Ni (polycrystal, commercially pure Nickel 200, 201, 922 K) by measurement -> Young's modulus 169 GPa
Pd0.948Rh0.052 (298 K) by measurement -> Young's modulus 133 GPa
Zr (polycrystal, commercially pure, 99.2% Zr+Hf, up to 4.5 wt% Hf) by measurement -> Young's modulus 99 GPa
Cu (polycrystal, oxygen-free copper, hard (cold-worked)) by measurement -> Young's modulus 121 GPa
Cd (P63/mmc, hcp, approximate, 300 K) by measurement -> Young's modulus 65 GPa
SiC (α (6H)) by measurement -> Young's modulus 450 GPa
W (811 K) by measurement -> Young's modulus 387 GPa
C (Fd-3m, diamond, along [100]) by measurement -> Young's modulus 1050 GPa
Si3N4 (ceramic, density 3.2 g/cm3) by measurement -> Young's modulus 241 GPa
Ge (Fd-3m) by measurement -> Young's modulus 132 GPa
LiH (polycrystal, 7Li isotope, 298 K) by measurement -> Young's modulus 76 GPa
Al (99.0% purity, 298 K) by measurement -> Young's modulus 69 GPa
(PbMg0.3333Nb0.6667O3)0.655(PbTiO3)0.345 (ceramic, 1/s11E, constant field, perpendicular to poling axis) by measurement -> Young's modulus 75 GPa
Ti50Be40Zr10 (amorphous, metallic glass) by measurement -> Young's modulus 105 GPa
Cr3C2 (orthorhombic, approximate value) by measurement -> Young's modulus 400 GPa
TiC (along [100]) by measurement -> Young's modulus 459 GPa
Al70.4Pd21.2Mn8.4 (icosahedral quasicrystal) by measurement -> Young's modulus 161 GPa
Ir (polycrystal, pure, cast, 291 K) by measurement -> Young's modulus 515 GPa
Y3Al5O12 (Ia-3d, garnet) by measurement -> Young's modulus 284 GPa
Cu (300 K) by measurement -> Young's modulus 132 GPa
Cu12Sb4S13 (tetrahedrite) by measurement -> Young's modulus 34 GPa
SiC (ceramic, α, sintered) by measurement -> Young's modulus 390 GPa
SiC (ceramic, pressureless sintered, at least 97 wt% SiC, density 3.1 g/cm3) by measurement -> Young's modulus 353 GPa
ZnS (polycrystal, cubic, isotropic average from single-crystal data, 293 K) by measurement -> Young's modulus 87 GPa
C (Fd-3m, diamond, aggregate average) by measurement -> Young's modulus 1140 GPa
TiAl (γ, approximate value) by measurement -> Young's modulus 170 GPa
Co (polycrystal, annealed, commercial purity) by measurement -> Young's modulus 207 GPa
TiB2 (ceramic, 6.0 um grains, 0.16 wt% Ni, density 4.56 g/cm3) by measurement -> Young's modulus 537 GPa
Ti (polycrystal, commercially pure 99.5% Ti, annealed, 298 K) by measurement -> Young's modulus 103 GPa
CaMgSi2O6 (diopside) by measurement -> Young's modulus 160 GPa
SiO2 (amorphous, film, LTO deposited oxide, 298 K) by measurement -> Young's modulus 44 GPa
SiC (ceramic, typical value) by measurement -> Young's modulus 400 GPa